Reported measurements

Au (cubic, 298 K) | lab-measured | elastic constant C11 191 GPa
Al (cubic, 298 K) | lab-measured | elastic constant C11 106.75 GPa
Cu0.55Zn0.45 (β) | lab-measured | elastic constant C11 119 GPa
Ce (γ) | lab-measured | elastic constant C11 26 GPa
KCl | lab-measured | elastic constant C11 40.78 GPa
LiH (7Li isotope, adiabatic, 298 K) | lab-measured | elastic constant C11 66.8 GPa
Ta (Im-3m, bcc, adiabatic, 300 K) | lab-measured | elastic constant C11 261 GPa
SrCl2 (Fm-3m) | lab-measured | elastic constant C11 70.2 GPa